Laboratory data

Ti2O3 (film, O 1s, fitted component of mixed oxynitrided surface layer, for O) by measurement -> core-level binding energy 529.8 eV
In (3d3/2, relative to Fermi level, for In) by measurement -> core-level binding energy 451.6 eV
TiO2 (powder, 1s, lattice oxygen, 85% anatase/15% rutile support with 0.3 wt% Au-Pd, for O) by measurement -> core-level binding energy 530.3 eV
Se (M2 (3p1/2), for Se) by measurement -> core-level binding energy 168 eV
Ti (3p, for Ti) by measurement -> core-level binding energy 34 eV
U (4p1/2, for U) by measurement -> core-level binding energy 1271 eV
Tb (5s1/2, for Tb) by measurement -> core-level binding energy 42 eV
Y2O3 (film, Y 3d5/2, for Y) by measurement -> core-level binding energy 156.8 eV